Values from experiment

composition, source, static permittivity
CdS, measured, 9.13